Values from experiment

formula & method & birefringence \\
\hline
BaTiO3 (tetragonal, approximate value) & experiment & 0.05 \\
CaMgSi2O6 (at 589 nm, diopside) & experiment & 0.026 \\
BaTiSi3O9 (P-6c2, benitoite) & experiment & 0.047 \\
Ca2Mg5Si8O22(OH)2 (at 589 nm, tremolite, natural, about 5 wt% pargasite silicate) & experiment & 0.025 \\
Pb5(AsO4)3Cl (at 589 nm, mimetite) & experiment & 0.015 \\
Ba6Zn6(B3O6)6(B6O12) (P-1, at 589.3 nm, index difference measured on a (001) wafer) & experiment & 0.14 \\
ZrSiO4 (I41/amd, at 589 nm, zircon, high (crystalline, non-metamict) type) & experiment & 0.059 \\
CaCO3 (Pnma, at 589 nm, aragonite, gamma minus alpha) & experiment & 0.15 \\
KH2PO4 (I-42d, at 1064 nm) & experiment & 0.034 \\
Ca2Mg5Si8O22(OH)2 (at 589 nm, tremolite, maximum birefringence) & experiment & 0.028 \\
GaSe (at 1000 nm, approximate value) & experiment & 0.35 \\
ZnS (polytype with 100% hexagonality) & experiment & 0.024 \\
NdFeO3 (at 0-2.0 THz, between a and c axes, negligible temperature dependence) & experiment & 0.08 \\
KAl3Si3O10(OH)2 (at 589 nm, muscovite) & experiment & 0.036 \\
Be3Al2Si6O18 (beryl, flux-grown synthetic emerald) & experiment & 0.003 \\
Ca2Al2SiO7 (gehlenite) & experiment & 0.011 \\
SiO2 (quartz, milky quartz gemstone) & experiment & 0.009 \\
Al(OH)3 (P21/c, at 589 nm, gibbsite) & experiment & 0.021 \\
NaAlSi3O8 (at 589 nm, high albite) & experiment & 0.007 \\
SbBr3 (at 589 nm) & experiment & 0.05 \\
YVO4 (at 589 nm, tetragonal) & experiment & 0.23 \\
SiO2 (at 589 nm, quartz, uniaxial positive) & experiment & 0.009 \\
SiC (at 589 nm, moissanite, hexagonal) & experiment & 0.043 \\
CaSiO3 (at 589 nm, wollastonite) & experiment & 0.015 \\